Experimental results

[experimental] BaCu2P4 (Fddd, for P-P): bond length = 2.183 Å
[experimental] Rb9O2 (P21/m, mean, Rb coordinated by one O, for Rb-O): bond length = 2.7 Å
[experimental] Na3V2(PO4)2F3 (Cmcm, orthorhombic Amam, V-F(1) bond, for V-F, 298 K): bond length = 1.968 Å
[experimental] La0.7Sr0.3Mn0.9Ni0.1O3 (R-3c, for Mn-O, 298 K): bond length = 1.9506 Å
[experimental] TiO2 (Pbca, brookite, Ti-O(IIa) bond, longest, for Ti-O, 298 K): bond length = 2.052 Å
[experimental] Cr (cI2, for Cr-Cr, 298 K): bond length = 2.498 Å
[experimental] CaCu3Ge4O12 (Im-3, CaCu3Mn4O12 type, for Ca-O): bond length = 2.549 Å
[experimental] PuCo2 (Fd-3m, Cu2Mg type, for Pu-Pu): bond length = 3.066 Å
[experimental] BP (F-43m, sphalerite, for B-P): bond length = 1.964 Å
[experimental] Sr3Li4Sb4 (Immm, for Sb-Sb): bond length = 2.82 Å
[experimental] Ho2O3 (Mn2O3 type, mean M-O distance, six-coordinate metal, for Ho-O): bond length = 2.26 Å
[experimental] Li3PO4 (average P-O bond length, for P-O): bond length = 1.546 Å
[experimental] Bi2O3 (α, mean of three short bonds, six-coordinate Bi site, for Bi-O): bond length = 2.205 Å
[experimental] P (β-P4, within P4 molecules, low-temperature phase, for P-P): bond length = 2.204 Å
[experimental] Sb (rhombohedral, for Sb-Sb, 298 K): bond length = 2.9 Å
[experimental] LaI3 (PuBr3 type, six shorter of eight bonds, for La-I): bond length = 3.34 Å
[experimental] CaHAsO4 (P-1, weilite, shortest As-O distance, As(2) site, for As-O): bond length = 1.667 Å
[experimental] EuC6 (stage 1 graphite intercalation compound, αβ stacking, for Eu-Eu, in the basal plane): bond length = 4.31 Å
[experimental] In (tetragonal, for In-In): bond length = 3.24 Å
[experimental] ZrO2 (monoclinic baddeleyite, to 3-coordinated O, for Zr-O): bond length = 2.07 Å
[experimental] FeSO4 (Cmcm, powder, α, CrVO4 type, Fe-O(1), shorter of two Fe-O distances, for Fe-O): bond length = 2.02 Å
[experimental] Sm3Fe5O12 (Ia-3d, garnet, dodecahedral site, shorter of two distances, for Sm-O): bond length = 2.394 Å
[experimental] Fe0.5Ni0.5Sb3 (Im-3, skutterudite, shorter edge of rectangular anion ring, for Sb-Sb, 298 K): bond length = 2.89 Å
[experimental] BaFe12O19 (P63/mmc, magnetoplumbite (M type), octahedral Fe (12k site) to O_R3, for Fe-O): bond length = 1.928 Å
[experimental] KBaBP2O8 (I-42d, shortest, site shared by disordered K and Ba, for Ba-O): bond length = 2.721 Å
[experimental] Na2B18Se16 (P-3, average, bridging Se, B12 unit, for B-Se, 298 K): bond length = 1.993 Å
[experimental] LiCrS2 (NiAs superstructure, cation-cation distance across shared octahedron face, not a strong bond, for Li-Cr): bond length = 3.01 Å
[experimental] MnS2 (Pa-3, pyrite, natural hauerite, for Mn-S): bond length = 2.59 Å
[experimental] HgI2 (red, tetrahedral, for Hg-I): bond length = 2.78 Å
[experimental] SiO2 (β-cristobalite, for Si-O): bond length = 1.58 Å
[experimental] Ti0.925Zr0.075O2 (P42/mnm, ceramic, rutile, average over the octahedron's bonds, for Ti-O): bond length = 1.9699 Å
[experimental] Ba(N3)2 (second azide ion, one bond, for N-N): bond length = 1.157 Å